Researchers measured Sc2Pd (Fd-3m, Ti2Ni type) and found that its unit cell is a = 12.427 Å.

When Mn0.926Ti0.074 (I-43m, αMn) is measured, the unit cell is a = 8.944 Å.

When CuBr (F-43m, cubic) is measured, the unit cell is a = 5.68 Å.

Researchers measured Ti2SC (polycrystal) and found that its unit cell is a = 3.21 Å, c = 11.22 Å.

Researchers measured Ca9.2(PO4)5.55F2 (P63/m, apatite) and found that its unit cell is a = 9.365 Å, c = 6.882 Å.

When Cu(OH)Cl (I) is measured, the unit cell is b = 6.67 Å.

Researchers measured Sb (rhombohedral) and found that its unit cell is a = 4.31 Å, c = 11.25 Å.

When PbFBr (tP6) is measured, the unit cell is a = 4.18 Å.